formula, source, core-level binding energy [eV]
"Sr (3d5/2, for Sr)", measured, 133.1
"Sr (3p3/2, for Sr)", measured, 269.6
"NiS (Ni 2p3/2, for Ni)", measured, 854.9
"CaWO4 (I41/a, scheelite, 2p, C 1s at 284.8 eV, for Ca)", measured, 346.86
"Ag0.49Au0.51 (3p1/2, for Ag)", measured, 603.7
"Ni(OH)2 (β, 1s, for O)", measured, 531
"Fe (film, 2p3/2, metallic Fe in Ti-Fe multilayer surface, for Fe)", measured, 706.4
"C59N (dimer (C59N)2 heterofullerene, 1s, for N)", measured, 400.7
"Ti0.956V0.044 (α, 2p3/2, oxide layer removed, for Ti)", measured, 453.9
"RbPdF3 (cubic perovskite, 1s, for F)", measured, 684.9
"RbI (3d5/2, for Rb)", measured, 110.8
"Mn2O3 (2p3/2, for Mn)", measured, 641.6